Reported measurements

Measurements on Cu6WSnS8 (cubic, X-ray density) yield a density of 4.9 g/cm³.
Measurements on KNbO3 yield a density of 4.6 g/cm³.
Measurements on NaB15 (Imma, X-ray density from cell parameters) yield a density of 2.4 g/cm³.
Measurements on CaCl2 (Pnnm, orthorhombic) yield a density of 2.2 g/cm³.